Experimental results

Task: give the experimental result for Fe (α and δ, chemical diffusion, 1023-1173 K and 1673-1723 K, for S).
Answer: diffusion prefactor D0 1.35 cm²/s

Task: give the experimental result for Sm2O3 (polycrystal, oxygen pressure 0.04 to 0.4 atm, for O, 973 to 1273 K).
Answer: diffusion prefactor D0 6e-06 cm²/s

Task: give the experimental result for Si (for Li).
Answer: diffusion prefactor D0 0.002 cm²/s

Task: give the experimental result for Mg2NiH0.3 (for H).
Answer: diffusion prefactor D0 6.7e-05 cm²/s